Reported measurements

formula, source, volume thermal expansion coefficient [10⁻⁶/K]
"Al2O3 (R-3c, corundum structure)", experimental, 20.3